Measured properties

As measured, Cs2MoOBr5 (Mo 3d5/2, for Mo) is found to have a core-level binding energy of 231.4 eV.
As measured, Y2O3 (O 1s, average of database entries, for O) is found to have a core-level binding energy of 530 eV.